Q: What resistivity has been measured for Cu0.925Au0.075 (alloy, composition converted from wt%, 400 K)?
A: 5.99 μΩ cm.

Task: give the experimental result for Sn (film, electrodeposited).
Answer: resistivity 11.1 μΩ cm

Task: give the experimental result for Pt (600 K).
Answer: resistivity 21.85 μΩ cm

Q: What resistivity has been measured for Pt (residual resistivity subtracted, 200 K)?
A: 6.8 μΩ cm.

Task: give the experimental result for MoO2 (rutile or MoO2 type, 300 K).
Answer: resistivity 200 μΩ cm

Task: give the experimental result for Ni (ideally pure element, intrinsic part, 80 K).
Answer: resistivity 0.55 μΩ cm

Q: What resistivity has been measured for Na (ideal pure strain-free limit, residual resistivity subtracted, 273 K)?
A: 4.27 μΩ cm.

Task: give the experimental result for NbTe2 (related to CdCl2 type, 298 K).
Answer: resistivity 280 μΩ cm

Q: What resistivity has been measured for Cu (conductor-grade copper, 293 K)?
A: 1.78 μΩ cm.

Task: give the experimental result for Bi2.14Sr1.77Ca0.92Cu2O8 (Tc 93 K, along a, 300 K).
Answer: resistivity 1020 μΩ cm

Q: What resistivity has been measured for Ta (ideal resistivity, 250 K)?
A: 11 μΩ cm.

Task: give the experimental result for Ta0.605W0.395 (300 K).
Answer: resistivity 21 μΩ cm

Task: give the experimental result for W (973 K).
Answer: resistivity 24 μΩ cm

Task: give the experimental result for In2Bi (300 K).
Answer: resistivity 70 μΩ cm

Q: What resistivity has been measured for ZrC (cubic)?
A: 42 μΩ cm.

Task: give the experimental result for Os (wrought metal).
Answer: resistivity 8.12 μΩ cm

Q: What resistivity has been measured for TiSi2 (orthorhombic)?
A: 16.9 μΩ cm.

Task: give the experimental result for Cu (approximate, 293 K).
Answer: resistivity 1.7 μΩ cm

Task: give the experimental result for Rh (ideal, residual resistivity subtracted, 160 K).
Answer: resistivity 2.12 μΩ cm

Task: give the experimental result for Re (hexagonal, 298 K).
Answer: resistivity 19.3 μΩ cm

Task: give the experimental result for Pt (thermocouple wire, >99.99% Pt, 293 K).
Answer: resistivity 10.7 μΩ cm

Task: give the experimental result for Cu (Fm-3m, fcc, 293 K).
Answer: resistivity 1.78 μΩ cm

Q: What resistivity has been measured for Zr (373 K)?
A: 58 μΩ cm.

Task: give the experimental result for K (bulk metal, 273 K).
Answer: resistivity 6.1 μΩ cm

Q: What resistivity has been measured for Pb (Fm-3m, fcc, 293 K)?
A: 20.643 μΩ cm.

Q: What resistivity has been measured for Fe40Ni38Mo4B18 (amorphous)?
A: 150 μΩ cm.

Q: What resistivity has been measured for Au (773 K)?
A: 6.62 μΩ cm.

Q: What resistivity has been measured for Sc (P63/mmc, α, close-packed hexagonal, 298 K)?
A: 56.2 μΩ cm.

Task: give the experimental result for Al (given as electrical conductivity, 298 K).
Answer: resistivity 2.63 μΩ cm

Task: give the experimental result for Co89Fe9B2 (Fm-3m, film, fcc, electroless fine-grained film).
Answer: resistivity 30 μΩ cm

Task: give the experimental result for Ta (273 K).
Answer: resistivity 13.6 μΩ cm

Q: What resistivity has been measured for Pb (Fm-3m, fcc, 295 K)?
A: 20.8 μΩ cm.